| composition | melting point [K], measured |
|---|---|
| Cu | 1355 |
| Rh | 2229 |
| H2 (hcp, at triple point) | 13.957 |
| W (approximate value) | 3650 |
| Ta0.8Hf0.2C (solid solution 4TaC + 1HfC) | 4215 |
| Pt | 2042 |
| Ni (polycrystal, commercial-purity Nickel 200) | 1726 |
| O2 (solid, freezing temperature at 1 atm) | 54.4 |